| composition | unit cell, experimental |
|---|---|
| ZrP (P-6m2, β, γ-MoC type) | a = 3.68 Å, c = 12.52 Å |
| LaCo5 (P6/mmm, CaCu5 type) | a = 5.11 Å, c = 4 Å |
| CdLa2O2Se2 (tetragonal) | c = 18.63 Å |
| MgCa5Cu2(UO2)4(CO3)12(H2O)33 (paddlewheelite) | a = 22.05 Å, b = 17.12 Å, c = 19.35 Å |